Laboratory data

By experiment, one obtains for GdN (for Gd) an effective paramagnetic moment of 8.15 μB.
By experiment, one obtains for Ba15Fe7S25 (for Fe, 298 K) an effective paramagnetic moment of 5.5 μB.
By experiment, one obtains for (NH4)2Ni(SO4)2(H2O)6 (for Ni) an effective paramagnetic moment of 3.2 μB.
Measurements on PrNi2B2C (for Pr) yield an effective paramagnetic moment of 3.46 μB.
By experiment, one obtains for UGa2 (hexagonal, simple Curie-Weiss fit, for U, along a) an effective paramagnetic moment of 3 μB.
By experiment, one obtains for CrAlGe (TiSi2 type, printed per formula unit, one Cr, for Cr) an effective paramagnetic moment of 1.89 μB.
Measurements on DyP (Fm-3m, NaCl type, for Dy) yield an effective paramagnetic moment of 9.9 μB.
By experiment, one obtains for CeSi (Pnma, FeB type, for Ce) an effective paramagnetic moment of 2.5 μB.
Measurements on K2WBr6 (for W, 298 K) yield an effective paramagnetic moment of 1.5 μB.
By experiment, one obtains for Yb3Pt4 (Curie-Weiss fit above about 150 K, for Yb) an effective paramagnetic moment of 4.54 μB.
Measurements on Au0.98Mn0.02 (annealed, fit between T0 and 2T0, enhanced by superparamagnetic clustering, for Mn) yield an effective paramagnetic moment of 10.6 μB.
Measurements on UPt (Cmcm, CrB type, approximate, for U) yield an effective paramagnetic moment of 3.4 μB.
By experiment, one obtains for Pr (α, for Pr, 78 to 480 K) an effective paramagnetic moment of 3.56 μB.
Measurements on Ce0.8Nd0.2Al2 (average over both rare-earth atoms) yield an effective paramagnetic moment of 2.74 μB.
By experiment, one obtains for Fe0.076Au0.924 (spin-glass alloy, clusters may enhance moment, for Fe) an effective paramagnetic moment of 7.1 μB.
By experiment, one obtains for Pb0.989Gd0.011Te (Gd content set from room-temperature susceptibility assuming spin 7/2, for Gd) an effective paramagnetic moment of 8.12 μB.
Measurements on TmSe0.32Te0.68 (for Tm) yield an effective paramagnetic moment of 4.61 μB.
By experiment, one obtains for YbAl3 (for Yb) an effective paramagnetic moment of 4.62 μB.
By experiment, one obtains for DyBa2Cu3O7 (for Dy) an effective paramagnetic moment of 9.7 μB.
Measurements on Rb2WOCl5 (for W) yield an effective paramagnetic moment of 1.54 μB.
Measurements on Cu0.987Mn0.013 (annealed, fit between T0 and 2T0, enhanced by superparamagnetic clustering, for Mn) yield an effective paramagnetic moment of 5.5 μB.
Measurements on Fe (paramagnetic state above Tc, for Fe) yield an effective paramagnetic moment of 3.13 μB.
By experiment, one obtains for Mn0.3NbS2 (from data below 100 K, for Mn) an effective paramagnetic moment of 6.2 μB.
By experiment, one obtains for CoO (fit above 300 K, for Co) an effective paramagnetic moment of 5.1 μB.
Measurements on PrRu4Sb12 (Im-3, filled skutterudite, Curie-Weiss fit above 50 K, for Pr) yield an effective paramagnetic moment of 3.58 μB.
By experiment, one obtains for NiTiO3 (powder, for Ni) an effective paramagnetic moment of 3.16 μB.
By experiment, one obtains for GdSb (Fm-3m, NaCl type, for Gd) an effective paramagnetic moment of 8.1 μB.
By experiment, one obtains for GdAl2 (Fd-3m, C15, for Gd) an effective paramagnetic moment of 7.94 μB.
By experiment, one obtains for Fe2(SO4)3 (for Fe, 65 to 300 K) an effective paramagnetic moment of 5.8 μB.
Measurements on Mn3Ge2 (for Mn) yield an effective paramagnetic moment of 2.5 μB.
Measurements on Tb0.1Y0.9Ni2B2C (for Tb, in the basal plane) yield an effective paramagnetic moment of 9.8 μB.
Measurements on FeSO4 (Cmcm, CrVO4 type, for Fe) yield an effective paramagnetic moment of 5.2 μB.